Experimental results

## CaF2
Measured results
Knoop hardness: 140 kgf/mm²

## CdS (hexagonal, 100 g load, along c, 298 K)
Measured results
Knoop hardness: 121 kgf/mm²

## LaB6 (120 g load)
Measured results
Knoop hardness: 2500 kgf/mm²

## Cr (Im-3m, (001) face, bcc, along [110])
Measured results
Knoop hardness: 108 kgf/mm²

## ZnS (F-43m, zincblende)
Measured results
Knoop hardness: 153 kgf/mm²

## NaCl (Fm-3m, rocksalt, along [110])
Measured results
Knoop hardness: 16 kgf/mm²

## TiC (approximate)
Measured results
Knoop hardness: 3200 kgf/mm²

## NaCl ((100) face, rock salt)
Measured results
Knoop hardness: 18 kgf/mm²

## TlBr (500 g load, <110> and <100> directions)
Measured results
Knoop hardness: 12 kgf/mm²

## ZnSe (Irtran-4)
Measured results
Knoop hardness: 250 kgf/mm²

## SiB6 (100 g load)
Measured results
Knoop hardness: 3400 kgf/mm²

## C (diamond, synthetic abrasive)
Measured results
Knoop hardness: 7000 kgf/mm²